Experimental results

Ge (approximate) by measurement -> refractive index 4.1
Na2HPO4(H2O)12 (at 589 nm, anisotropic crystal) by measurement -> refractive index 1.4361
Na2Si2O5 (P21/c, at 589 nm, natrosilite (β), middle principal value) by measurement -> refractive index 1.517
(NH4)2Ni(SO4)2(H2O)6 (at 589 nm, monoclinic, least principal value) by measurement -> refractive index 1.495